Reported measurements

| composition | Curie temperature [K], experimental |
|---|---|
| Gd3Fe5O12 (garnet) | 560 |
| Sm3Fe5O12 (Ia-3d, garnet) | 568 |
| CuFe2O4 (tetragonal spinel (c/a > 1)) | 763 |
| Na5V3F14 (chiolite) | 21 |
| La(Ni0.95Al0.05)13 | 169 |
| Fe5GeTe2 | 276 |
| Pr0.63Bi0.07Sr0.3MnO3 | 256 |
| Co (β) | 1394 |
| Ba2FeMoO6 (B-site ordered perovskite) | 337 |
| Ho (transition from helical antiferromagnet) | 20 |
| Ni (Fm-3m, fcc) | 636 |
| MnCo0.96Zr0.04Ge (P63/mmc, hexagonal Ni2In-type, on heating, 100 Oe) | 262 |
| NpC (Fm-3m, rock-salt) | 220 |
| Ba3Co2Fe24O41 (Co2Z hexaferrite) | 683 |
| PuFe2 (Fd-3m, C15 Laves (MgCu2 type)) | 600 |
| La0.6Pr0.1Ba0.3Mn0.9Fe0.1O3 | 277 |
| Fe3O4 (spinel) | 847 |
| CeGa2 (P6/mmm, AlB2 type, antiferromagnetic to ferromagnetic) | 8.4 |
| YCo5 (P6/mmm, CaZn5 type) | 975 |
| UGa2 | 125.5 |
| Er (ferromagnetic to antiferromagnetic transition) | 19.6 |
| CePt3B (P4mm, polycrystal, approximate; weak ferromagnetic transition below the antiferromagnetic one) | 6 |
| EuY2Fe5O12 | 556 |
| Ni97.6Co0.5Sn1.4 (polycrystal) | 587 |